{"formula": "SrBi2Ta2O9 (Aurivillius)", "source": "experimental", "ferroelectric Curie temperature [°C]": 335}
{"formula": "KNbO3 (orthorhombic)", "source": "experimental", "ferroelectric Curie temperature [°C]": 420}
{"formula": "Pb2Bi4Ti5O18 (layer-structure oxide)", "source": "experimental", "ferroelectric Curie temperature [°C]": 310}
{"formula": "Rb2Cd2(SO4)3 (langbeinite)", "source": "experimental", "ferroelectric Curie temperature [°C]": -144}
{"formula": "Pb3CoNb2O9 (perovskite, relaxor, permittivity maximum)", "source": "experimental", "ferroelectric Curie temperature [°C]": -98}
{"formula": "PbTiO3 (approximate)", "source": "experimental", "ferroelectric Curie temperature [°C]": 490}
{"formula": "Pb(Fe0.67W0.33)O3", "source": "experimental", "ferroelectric Curie temperature [°C]": -75}
{"formula": "PbTiO3 (perovskite, approximate value)", "source": "experimental", "ferroelectric Curie temperature [°C]": 500}
{"formula": "LiTaO3 (R3c, approximate, depends on melt stoichiometry)", "source": "experimental", "ferroelectric Curie temperature [°C]": 660}
{"formula": "La0.1Li0.1NaBa1.8Nb5O15 (tungsten bronze)", "source": "experimental", "ferroelectric Curie temperature [°C]": 440}
{"formula": "CaBi3.75Nd0.25Ti4O15", "source": "experimental", "ferroelectric Curie temperature [°C]": 756}
{"formula": "K0.45Sr0.55La0.03Nb1.64O4.92 (composition is that of the melt)", "source": "experimental", "ferroelectric Curie temperature [°C]": 119}
{"formula": "Ba0.85Ca0.15Ti0.90Zr0.10O3 (ceramic, perovskite)", "source": "experimental", "ferroelectric Curie temperature [°C]": 93}
{"formula": "(Pb(Mg0.3333Ta0.6667)O3)0.62(PbTiO3)0.38 (perovskite, approximate value, at morphotropic phase boundary composition)", "source": "experimental", "ferroelectric Curie temperature [°C]": 80}
{"formula": "KNbO3 (tetragonal to cubic transition)", "source": "experimental", "ferroelectric Curie temperature [°C]": 418}
{"formula": "BaTiO3 (ceramic, perovskite, cubic to tetragonal transition, approximate)", "source": "experimental", "ferroelectric Curie temperature [°C]": 120}
{"formula": "Gd2(MoO4)3", "source": "experimental", "ferroelectric Curie temperature [°C]": 163}
{"formula": "BaTiO3 (perovskite, approximate, cubic to tetragonal)", "source": "experimental", "ferroelectric Curie temperature [°C]": 120}
{"formula": "BaTiO3 (tetragonal perovskite, undoped)", "source": "experimental", "ferroelectric Curie temperature [°C]": 128}
{"formula": "Na0.46K0.46Ba0.06Bi0.01Li0.01Nb0.92Zr0.06Ti0.02O3", "source": "experimental", "ferroelectric Curie temperature [°C]": 243}
{"formula": "PbSc0.285Nb0.285Ti0.43O3 (ceramic)", "source": "experimental", "ferroelectric Curie temperature [°C]": 248}
{"formula": "Ca9In(PO4)7 (trigonal, low-temperature modification, first-order transition)", "source": "experimental", "ferroelectric Curie temperature [°C]": 629}
{"formula": "Rb2ZnCl4 (incommensurate to commensurate ferroelectric transition)", "source": "experimental", "ferroelectric Curie temperature [°C]": -83}
{"formula": "KSr5TiNb9O30", "source": "experimental", "ferroelectric Curie temperature [°C]": 118}